Reported measurements

Q: What heat capacity has been measured for Si (cubic)?
A: 20.05 J/(mol K).

Task: give the experimental result for Ir (fcc, 298 K).
Answer: heat capacity 25.6 J/(mol K)

Task: give the experimental result for Ga2O3 (rhombic, 298 K).
Answer: heat capacity 92.1 J/(mol K)

Q: What heat capacity has been measured for Ir (mean over 0-100 C, 273 to 373 K)?
A: 25.7 J/(mol K).

Q: What heat capacity has been measured for BN (ceramic, hexagonal, commercial hot-pressed grade, >99% BN, 19% porosity, 298 K)?
A: 20.2 J/(mol K).

Q: What heat capacity has been measured for NaAlSi2O6 (jadeite, 298 K)?
A: 159.9 J/(mol K).

Task: give the experimental result for GaPO4 (alpha-quartz type, 298 K).
Answer: heat capacity 92.4 J/(mol K)

Q: What heat capacity has been measured for BaSO4 (barite, 298 K)?
A: 101.8 J/(mol K).

Task: give the experimental result for Mo.
Answer: heat capacity 25.4 J/(mol K)

Q: What heat capacity has been measured for Hg2Cl2 (298 K)?
A: 101.7 J/(mol K).

Q: What heat capacity has been measured for U (labelled c_v in source, 293 K)?
A: 26.9 J/(mol K).

Task: give the experimental result for BaBr2 (298 K).
Answer: heat capacity 74 J/(mol K)

Q: What heat capacity has been measured for Ta (293 K)?
A: 26.6 J/(mol K).

Task: give the experimental result for NaAlSi3O8 (albite, mean over range, 273 to 373 K).
Answer: heat capacity 217 J/(mol K)

Q: What heat capacity has been measured for Pt (298 K)?
A: 26.6 J/(mol K).

Task: give the experimental result for CuBr (295.83 K).
Answer: heat capacity 54.9 J/(mol K)

Task: give the experimental result for HgTe (300 K).
Answer: heat capacity 49.2 J/(mol K)

Q: What heat capacity has been measured for Bi (mean over the temperature range, 290 to 372 K)?
A: 26.6 J/(mol K).

Task: give the experimental result for SiC (α (hexagonal), 298 K).
Answer: heat capacity 26.9 J/(mol K)

Q: What heat capacity has been measured for Sn?
A: 25.3 J/(mol K).

Q: What heat capacity has been measured for CdF2 (Fm-3m, C1 (fluorite), 298.15 K)?
A: 66.9 J/(mol K).

Task: give the experimental result for VCl2 (298.15 K).
Answer: heat capacity 71.87 J/(mol K)

Task: give the experimental result for Ag (mean over temperature range, 288 to 373 K).
Answer: heat capacity 25.3 J/(mol K)

Task: give the experimental result for As (metallic, 294 to 339 K).
Answer: heat capacity 26 J/(mol K)

Task: give the experimental result for KNO3 (293 K).
Answer: heat capacity 99 J/(mol K)

Task: give the experimental result for Cu0.5Ni0.5 (nominal 50/50 alloy).
Answer: heat capacity 24 J/(mol K)

Task: give the experimental result for P (white).
Answer: heat capacity 24.5 J/(mol K)

Q: What heat capacity has been measured for Eu (bcc)?
A: 27.66 J/(mol K).

Task: give the experimental result for Zn (listed as c_v, 293 K).
Answer: heat capacity 25.2 J/(mol K)

Q: What heat capacity has been measured for TiBr4 (298 K)?
A: 131 J/(mol K).

Task: give the experimental result for HfB2 (zone-refined sample, 295.76 K).
Answer: heat capacity 49.44 J/(mol K)

Task: give the experimental result for Ni3C (298.15 K).
Answer: heat capacity 106.7 J/(mol K)